Values from experiment

Measurements on Pu (γ, 508 K) yield a resistivity of 107.5 μΩ cm.
Measurements on Cu (99.9% purity, 293 K) yield a resistivity of 1.7 μΩ cm.
Measurements on LaB6 (approximate, read from figure, 1000 K) yield a resistivity of 41 μΩ cm.
By experiment, one obtains for Cs (given as conductivity, 298 K) a resistivity of 20.4 μΩ cm.
Measurements on YBa2Cu3O7 (film, at 87 GHz; oxygen content 7-δ, δ not stated; unirradiated epitaxial film, in the basal plane, 100 K) yield a resistivity of 80 μΩ cm.
Measurements on Ni0.73Cr0.27 (273 K) yield a resistivity of 110 μΩ cm.
By experiment, one obtains for Al (bulk) a resistivity of 2.6 μΩ cm.
By experiment, one obtains for Sc a resistivity of 51 μΩ cm.
By experiment, one obtains for Ag (Fm-3m, A1, 273 K) a resistivity of 1.47 μΩ cm.
Measurements on Zn (600 K) yield a resistivity of 13.9 μΩ cm.
Measurements on Cu (annealed, pure, 293 K) yield a resistivity of 1.72 μΩ cm.
Measurements on Sn (373 K) yield a resistivity of 17 μΩ cm.
By experiment, one obtains for Gd (under normal conditions) a resistivity of 131 μΩ cm.
By experiment, one obtains for Er (298 K) a resistivity of 90.9 μΩ cm.
By experiment, one obtains for Os a resistivity of 11 μΩ cm.
By experiment, one obtains for Co (293 K) a resistivity of 6 μΩ cm.